Measured properties

By experiment, one obtains for BaBr2 a melting point of 856 °C.

Measurements on ZrC (cubic, listed as melting or decomposition) yield a melting point of 3440 °C.

By experiment, one obtains for ZrO2 (Fm-3m, cubic fluorite, approximate) a melting point of 2700 °C.

Measurements on WC (approximate) yield a melting point of 2830 °C.

By experiment, one obtains for GaSm (incongruent) a melting point of 1105 °C.

Measurements on MoO3 (molybdite, orthorhombic) yield a melting point of 795 °C.

By experiment, one obtains for Re2O7 (approximate) a melting point of 300 °C.

By experiment, one obtains for KF a melting point of 847 °C.